Measured properties

compound	hole mass (measured) [m_e]
InSb (F-43m, zincblende, along [100], light holes)	0.02
Bi2Te3 (density-of-states, p-type)	0.51
Ge (Fd-3m, diamond, near k = 0 along [111], heavy holes)	0.35
Si (averaged mass, 4 K)	0.59
Ge (Fd-3m, diamond, light holes, 300 K)	0.04
PbS (Fm-3m, rock-salt, L-point valence band maximum, relative to <111>, longitudinal)	0.105
InP (298 K)	0.4
Ge (heavy holes)	0.354
CdSe (second valence band (upper Gamma7), in the basal plane)	0.9
GaP (averaged hole mass)	0.6
GaP (split-off band)	0.34
P (Cmce, black)	0.26
Bi2Se3 (R-3m, trigonal)	0.12
PbTe (3e+18 carriers per cm³, p-type, optical free-carrier effective mass, 298 K)	0.1
InSb (F-43m, zincblende, heavy holes, 20 K)	0.44
GaAs (F-43m, zincblende, density-of-states, 298 K)	0.55
CdTe (F-43m, sphalerite, along [110], heavy holes)	0.81
GaSb (298 K)	0.5
Si (light holes)	0.154
C (Fd-3m, diamond, two-band analysis neglecting split-off band, heavy holes)	1.1
Ge (approximate, averaged over direction, heavy holes)	0.3
SiC (4H, along c)	1.75
Ge (light holes, 4 K)	0.04
Ga0.6In0.4Sb (polycrystal, 300 K)	0.35